Experimental results

compound	heat of adsorption (lab-measured) [kJ/mol]
Ni ((111) face, desorption energy, beta2 state, for H)	48
Mo (polycrystal, zero coverage limit, for H2, 298 K)	170